formula & method & work function [eV] \\
\hline
Pr (dhcp) & experiment & 2.7 \\
Nb & experiment & 4 \\
Pt ((100) face) & experiment & 5.8 \\
ThB6 (298 K) & experiment & 2.9 \\